Values from experiment

formula, source, reflectance [%]
"Cu (at 589 nm, native copper)", experimental, 87
"Al (film, at 600 nm, freshly evaporated mirror coating, 293 K)", experimental, 91
"AuAgTe4 (at 700 nm, sylvanite, minimum)", experimental, 55
"ZnCO3 (at 22000 nm, smithsonite, natural crystal, along c)", experimental, 2.2
"Bi2S3 (Pnma, bismuthinite, red light, natural mineral, least principal value)", experimental, 39.6
"CoAsS (cobaltite, white light, natural mineral, mean value)", experimental, 52.7
"C (at 2000 nm, graphite)", experimental, 35
"Mn2O3 (bixbyite, white light (3050 K source), relative to pyrite 54.5%, 298 K)", experimental, 23
"Pd11Te2Se2 (Fd-3m, at 470 nm, miessiite)", experimental, 48.88
"Rh (at 600 nm, polished surface)", experimental, 77
"Cr (film, at 600 nm, freshly evaporated)", experimental, 62
"Pd5Sb2 (at 400 nm, stibiopalladinite, R2 of anisotropic section, minor Cu)", experimental, 40.6
"Ge (film, at 400 nm)", experimental, 52
"Sn (film, at 140.9 nm, evaporated on glass, near-normal incidence, 298 K)", experimental, 39.7
"W (at 600 nm, polished surface, 293 K)", experimental, 48
"FeO(OH) (goethite, visible light)", experimental, 17
"Rh (at 579 nm, computed from measured optical constants)", experimental, 78
"MnS2 (Pa-3, at 700 nm, hauerite)", experimental, 21.9
"CuInS2 (at 580 nm, roquesite, R1, polished section)", experimental, 22.1
"PbSO4 (at 22000 nm, anglesite, least principal value)", experimental, 8.84
"W (at 10000 nm, largest of several measurements, 300 K)", experimental, 97
"Al (at 8000 nm, polished surface, 805 K)", experimental, 95.4
"FeSe2 (Pnnm, at 400 nm, ferroselite, R1, lower of two polarisations)", experimental, 43.8
"Al (at 250 nm, fcc, 99.5% purity)", experimental, 87